Reported measurements

## LiFeCo3TeO8 (spinel, transferred field, from linewidth of unsplit spectrum, for Te, 77 K)
Experimental results
hyperfine field: 95 kOe

## Fe0.957Ni0.043 (kamacite, phase in Bilibino meteorite, for Fe, 295 K)
Experimental results
hyperfine field: 328 kOe

## Fe3O4 (Fe(II), for Fe, 85 K)
Experimental results
hyperfine field: 450 kOe

## Fe2O3 (amorphous, film, thick film, for Fe, 5 K)
Experimental results
hyperfine field: 470 kOe

## EuIn3 (extrapolated to 0 K, for Eu, 0 K)
Experimental results
hyperfine field: 230 kOe

## Fe5C2 (chi carbide, monoclinic Mn5C2 type, site III, for Fe, 298 K)
Experimental results
hyperfine field: 110 kOe

## FeNi3 (Pm-3m, AuCu3 type, Fe site in perfectly ordered state, from line-profile fit, for Fe)
Experimental results
hyperfine field: 276.6 kOe

## Fe(OH)3 (for Fe, 5 K)
Experimental results
hyperfine field: 480 kOe